Cu2O (yellow exciton series limit) was studied experimentally, and its band gap equals 2.2 eV.
AlN (direct, approximate) was studied experimentally, and its band gap equals 6.1 eV.
CuInSe2 (film, electrodeposited, electrolyte electroreflectance) was studied experimentally, and its band gap equals 1.0 eV.
As measured, CdCr2Se4 (Fd-3m, spinel) is found to have a band gap of 1.2 eV.